Reported measurements

Nb (polycrystal, nonspecial (random) boundaries, 2523 K) by measurement -> grain-boundary energy 0.756 J/m²
Fe (low-angle boundary, misorientation 5.90 deg) by measurement -> grain-boundary energy 0.612 J/m²
Cu (incoherent twin boundary, approximate) by measurement -> grain-boundary energy 0.3 J/m²
Pb (low-angle boundary, misorientation 3.42 deg) by measurement -> grain-boundary energy 0.081 J/m²
Fe (Fm-3m, polycrystal, γ, general high-angle boundary, 1623 K) by measurement -> grain-boundary energy 0.756 J/m²
Sn (polycrystal, general high-angle boundary, 496 K) by measurement -> grain-boundary energy 0.164 J/m²
Cu (fcc, coherent twin boundary) by measurement -> grain-boundary energy 0.024 J/m²
Fe (γ, 1653 K) by measurement -> grain-boundary energy 0.77 J/m²
Cr0.87Re0.13 (polycrystal, average high-angle boundary, free energy, 2073 K) by measurement -> grain-boundary energy 0.75 J/m²
Co (polycrystal, average high-angle boundary, free energy, 1627 K) by measurement -> grain-boundary energy 0.65 J/m²
Ni (high-angle grain boundary) by measurement -> grain-boundary energy 0.866 J/m²
Ni (typical value, 1333 K) by measurement -> grain-boundary energy 0.866 J/m²
Zn (general grain boundary, generally at elevated temperature) by measurement -> grain-boundary energy 0.34 J/m²
Al (grain boundary) by measurement -> grain-boundary energy 0.325 J/m²
Au (disordered grain boundary) by measurement -> grain-boundary energy 0.364 J/m²
Pb (directly observed, 588 K) by measurement -> grain-boundary energy 0.2 J/m²
Pt (polycrystal, general high-angle boundary, 1573 K) by measurement -> grain-boundary energy 0.66 J/m²
Cu (high-angle boundary, from groove-angle ratio and measured surface energy, 1123 K) by measurement -> grain-boundary energy 0.61 J/m²
Pb (573 K) by measurement -> grain-boundary energy 0.13 J/m²
MgO(Al2O3)1.21 (spinel, average interface enthalpy, doped with 0.20 at.% Li) by measurement -> grain-boundary energy 0.24 J/m²
Fe (Im-3m, bcc) by measurement -> grain-boundary energy 0.8 J/m²
Ag (coherent twin boundary, 1173 K) by measurement -> grain-boundary energy 0.008 J/m²
Pt (general grain boundary, 1573 K) by measurement -> grain-boundary energy 0.66 J/m²
Ag (polycrystal, average high-angle boundaries, 1223 K) by measurement -> grain-boundary energy 0.375 J/m²
W (polycrystal, general high-angle boundary, 2273 K) by measurement -> grain-boundary energy 1.08 J/m²
Fe (γ, general grain boundary) by measurement -> grain-boundary energy 0.76 J/m²
Al (fcc, high-angle grain boundary) by measurement -> grain-boundary energy 0.324 J/m²
Cu by measurement -> grain-boundary energy 0.625 J/m²
Zn (grain boundary, generally at elevated temperature) by measurement -> grain-boundary energy 0.34 J/m²
Pt (fcc, coherent twin boundary, 298 K) by measurement -> grain-boundary energy 0.161 J/m²
Co by measurement -> grain-boundary energy 0.65 J/m²
Cu by measurement -> grain-boundary energy 0.646 J/m²